Values from experiment

Q: What melting point has been measured for AgBiS2?
A: 810 °C.

Task: give the experimental result for As (gray (alpha), under pressure of 3.6 MPa, sublimes at ambient).
Answer: melting point 817 °C

Task: give the experimental result for TiCo2 (P63/mmc, C36 (MgNi2 type), incongruent, slightly Co-rich phase).
Answer: melting point 1210 °C

Task: give the experimental result for NaNbOCl4.
Answer: melting point 430 °C

Q: What melting point has been measured for W2C (close-packed hexagonal)?
A: 2750 °C.

Task: give the experimental result for Cu2Hg3GeS6 (incongruent).
Answer: melting point 826 °C

Task: give the experimental result for BiCl3 (cubic).
Answer: melting point 234 °C

Q: What melting point has been measured for MgSO4(H2O)7 (incongruent)?
A: 48 °C.

Q: What melting point has been measured for P(NCS)3?
A: -4 °C.

Q: What melting point has been measured for Pd2Sb (incongruent)?
A: 580 °C.

Q: What melting point has been measured for Pd0.895Ru0.105 (Pd-10 wt% Ru)?
A: 1580 °C.

Q: What melting point has been measured for Tl2Ba2CuO6 (Tl-2201, incongruent, peritectic to Tl2Ba2O5 and liquid)?
A: 930 °C.

Task: give the experimental result for CuSbS2 (synthetic compound).
Answer: melting point 542 °C

Task: give the experimental result for Rh.
Answer: melting point 1970 °C

Q: What melting point has been measured for MnAl3?
A: 880 °C.

Task: give the experimental result for Pb.
Answer: melting point 327 °C

Task: give the experimental result for LuScO3 (Yb-doped laser crystal).
Answer: melting point 2450 °C

Q: What melting point has been measured for Mg2Tl (incongruent)?
A: 392 °C.

Task: give the experimental result for Zr5Si4.
Answer: melting point 2250 °C

Q: What melting point has been measured for Xe (fcc)?
A: -112 °C.

Task: give the experimental result for YPO4 (xenotime).
Answer: melting point 2000 °C

Q: What melting point has been measured for Al(BrO3)3(H2O)9?
A: 62 °C.

Task: give the experimental result for TaF5.
Answer: melting point 97 °C

Q: What melting point has been measured for TaC (Fm-3m, B1)?
A: 3880 °C.